KFe2As2 (I4/mmm, ThCr2Si2 type) | experimental | unit cell a = 3.842 Å, c = 13.861 Å
La0.36Ca0.64MnO3 (polycrystal) | experimental | unit cell a = 5.39 Å, b = 5.391 Å, c = 7.588 Å
CuPd (Pm-3m, B2 (CsCl type)) | experimental | unit cell a = 2.989 Å
CaHPO4 (monetite) | experimental | unit cell a = 6.91 Å, b = 6.63 Å, c = 6.99 Å
CaCO3 (R-3c, calcite) | experimental | unit cell a = 4.99 Å, c = 17 Å
(SCl3)(Ti2Cl9) (rhombohedral) | experimental | unit cell a = 21.513 Å, c = 17.318 Å
Ca(UO2)2(AsO4)2(H2O)10 (I4/mmm, uranospinite) | experimental | unit cell a = 7.17 Å, c = 20.61 Å
Cs3Cr2Br3Cl6 (P63/mmc, Cs3Cr2Cl9 type) | experimental | unit cell a = 7.336 Å, c = 18.181 Å
Ca2GeS4 (orthorhombic) | experimental | unit cell c = 6.3 Å
TiO2 (I41/amd, powder, anatase, Eu-doped, mixed with rutile) | experimental | unit cell a = 3.783 Å, c = 9.525 Å
Na2Sn(OH)6 (R-3, Na2Sn(OH)6 type) | experimental | unit cell a = 5.96 Å, c = 14.2 Å
Li2Si2O5 | experimental | unit cell a = 5.82 Å, b = 14.6 Å, c = 4.78 Å
K0.52Nb0.53Ga0.51As1.06O5 (powder, KTP type) | experimental | unit cell a = 10.868 Å, b = 13.238 Å, c = 6.664 Å
SnTe (fcc, 298 K) | experimental | unit cell a = 6.313 Å
KNiF3 (perovskite, distorted perovskite, multiple cell) | experimental | unit cell a = 8.02 Å, b = 8.02 Å, c = 8.02 Å
RbF (298 K) | experimental | unit cell a = 5.64 Å
(NH4)Mo3O9 | experimental | unit cell a = 14.819 Å, b = 7.708 Å, c = 6.386 Å
LaRu2 (tetragonal distorted C15, low-temperature phase, below about 30 K) | experimental | unit cell c = 7.773 Å
Sr3Ga2N4 (orthorhombic) | experimental | unit cell a = 5.959 Å, b = 10.275 Å, c = 9.559 Å
Zr (α, hcp, 298 K) | experimental | unit cell a = 3.231 Å, c = 5.148 Å
Sn2P2S6 (monoclinic, second modification) | experimental | unit cell c = 11.525 Å
SiO2 (P43212, keatite) | experimental | unit cell a = 7.46 Å, c = 8.61 Å
Mg5Si8O20(OH)2(H2O)8 (powder, palygorskite, monoclinic C2/m polytype) | experimental | unit cell a = 13.337 Å, b = 17.879 Å, c = 5.264 Å
ZnS (2H) | experimental | unit cell a = 3.819 Å, c = 6.246 Å
Ag0.972Pb0.028 (Fm-3m, fcc (A1), solid solution at solubility limit) | experimental | unit cell a = 4.102 Å
CoCl2(H2O)6 | experimental | unit cell a = 8.81 Å, b = 7.06 Å, c = 6.67 Å
DyNiO3 (orthorhombic) | experimental | unit cell a = 5.212 Å, b = 5.5 Å, c = 7.445 Å
PrOs2 (P63/mmc, MgZn2 type) | experimental | unit cell a = 5.368 Å, c = 8.945 Å
Ir0.26Mo0.74 (P42/mnm, D8b) | experimental | unit cell a = 9.63 Å, c = 4.96 Å
ThCl4 (I41/amd, ThCl4 type, body-centred tetragonal) | experimental | unit cell a = 8.473 Å, c = 7.468 Å
NaSm3GeS7 (hexagonal) | experimental | unit cell a = 9.937 Å, c = 5.802 Å
HgS (P3121, cinnabar) | experimental | unit cell a = 4.149 Å, c = 9.495 Å